As measured, SiO2 (amorphous, SiC is the 4H polytype, with SiC, SiO2's edge is higher) is found to have a size of the conduction band offset of 2.7 eV.